Experimental results

compound	formation enthalpy (measured) [kcal/mol]
(As2O5)3(H2O)5 (298 K)	-1007.5
PbI2 (298 K)	-41.6
BiI3 (298 K)	-36
Se (amorphous, glass, 298 K)	1.05
GaI3 (298 K)	-57.2
Mo2B (tetragonal)	-22.5
Al(OH)3 (precipitated, 291 K)	-304.9
P4O10 (relative to white phosphorus, 298 K)	-720
Sr3(PO4)2 (298 K)	-980
Mg(OH)2 (CdI2 type, 298 K)	-221
Th(SO4)2 (298 K)	-632
Bi2Se3 (298 K)	-33.45
Pt(OH)2 (298 K)	-84.1
ZrBr4 (298 K)	-192
CdTe (300 K)	-24
NbCl3 (298 K)	-139
SrO2 (298 K)	-154
NH4ZrF5	-581.2
HoOCl (298 K)	-239.2
K2IrCl6	-286
AgF2 (298 K)	-87.3
Al4C3 (298 K)	-46.7
La2Te3 (298 K)	-187.5
GaS (298 K)	-46.4
Be2C (cubic)	-28
SbO2 (298 K)	-113.5
Cr5Si3 (298 K)	-53.3
Na2HPO4	-417
TiS2 (α, 298 K)	-97.3
BaCO3 (298 K)	-290.8
Sb2O5	-230.8
K2CO3	-281.1